Values from experiment

Task: give the experimental result for Tb (at normal temperature, along c).
Answer: resistivity 101 μΩ cm

Q: What resistivity has been measured for Mn (polycrystal, gamma, tetragonal, electrolytic, may contain hydrogen)?
A: 45 μΩ cm.

Task: give the experimental result for Al (annealed, 298 K).
Answer: resistivity 2.49 μΩ cm

Task: give the experimental result for Pt0.916W0.084 (polycrystal, 8 wt% W, solid solution alloy wire).
Answer: resistivity 59 μΩ cm

Q: What resistivity has been measured for Ga (residual resistivity subtracted, 80 K)?
A: 2.73 μΩ cm.

Task: give the experimental result for Pb (approximate value).
Answer: resistivity 21 μΩ cm

Q: What resistivity has been measured for Cu0.706Zn0.294 (0% cold work, from relative conductivity)?
A: 5.99 μΩ cm.

Task: give the experimental result for Nb5Si3.
Answer: resistivity 40 μΩ cm

Task: give the experimental result for Sn (β, 293 K).
Answer: resistivity 11.5 μΩ cm

Task: give the experimental result for Pt (Fm-3m, fcc, 295 K).
Answer: resistivity 10.4 μΩ cm

Task: give the experimental result for Ni0.435Fe0.498V0.067 (composition converted from weight percent, balance Fe).
Answer: resistivity 91 μΩ cm

Q: What resistivity has been measured for Ru (P63/mmc, polycrystal, hcp, 300 K)?
A: 7.55 μΩ cm.